As measured, Be (293 K) is found to have a resistivity of 3.25 μΩ cm.